Laboratory data

- Tl0.96Pb0.04Sr2CuO4.65 (Pmmm, orthorhombic 1201, for Sr-O): bond length (measured) 2.612 Å
- RbAu (Pm-3m, CsCl type, for Rb-Au): bond length (measured) 3.55 Å
- PuRu2 (Fd-3m, Cu2Mg type, for Pu-Pu): bond length (measured) 3.237 Å
- CrS (monoclinic CrS type (mC8), shortest of three distances, for Cr-S): bond length (measured) 2.43 Å
- Mo6S8 (R-3, Chevrel phase, intracluster distance, for Mo-Mo): bond length (measured) 2.76 Å
- Pd5AlI2 (I4/mmm, for Pd-Pd): bond length (measured) 2.67 Å
- Na4Ge9O20 (I41/a, shortest, tetrahedral Ge, for Ge-O): bond length (measured) 1.73 Å
- As (α (grey, rhombohedral), for As-As): bond length (measured) 2.517 Å
- Cs3AlAs2 (P21/c, terminal As, for Al-As): bond length (measured) 2.342 Å
- CuGaO2 (R-3m, delafossite, for Ga-O): bond length (measured) 1.996 Å
- Ge (diamond structure, for Ge-Ge): bond length (measured) 2.44 Å
- AlTh2 (I4/mcm, CuAl2 type (C16), for Th-Al): bond length (measured) 3.21 Å
- Bi1.8Ce0.2Mo3O12 (powder, ordered defect scheelite, Mo(1)-O(5) bond, for Mo-O): bond length (measured) 1.67 Å
- V4Zn5 (I4/mmm, tI18-V4Zn5 type, for V-V): bond length (measured) 2.503 Å
- LaTe (Fm-3m, rock-salt, for La-Te): bond length (measured) 3.218 Å
- InP (for In-P): bond length (measured) 2.55 Å